Experimental results

| composition | Curie-Weiss temperature [K], measured |
|---|---|
| (Ti0.99V0.01)2O3 | -0.8 |
| Gd0.20Er0.80NiAl | 13.5 |
| Fe0.1Co0.9Sb3 (skutterudite, nominal Fe content) | -7.37 |
| Rb4O6 (I-43d, powder, Pu2C3 type, Curie-Weiss fit, 100-300 K) | -6.9 |
| MnSO4 (anhydrous, Curie-Weiss fit to susceptibility) | -24 |
| TbB4 (P4/mbm, along a) | -18 |
| K2FeF5 (approximate value) | -125 |
| MnS (fcc lattice of Mn ions) | -528 |
| ErCuAl (Fe2P type) | 3 |
| MgCr2O4 | -400 |
| V2O3F (P42/mnm, rutile) | -70 |
| Nd (P63/mmc, α, double close-packed hexagonal, along a) | 5 |
| PrRu2Ge2 | 27 |
| CrCl3 (Curie-Weiss fit above about 90 K) | 41 |
| Mn0.0594Cu0.9406 (slow-cooled solid solution) | 55 |
| Tm2PdSi3 | -4 |